Laboratory data

[measured] HgS (cinnabar, 298 K): heat capacity = 48.41 J/(mol K)